Measured properties

Researchers measured CsPbCl3 (Pm-3m, cubic perovskite, isotropic Hill average from single-crystal elastic constants, 323 K) and found that its transverse speed of sound is 1.166 km/s.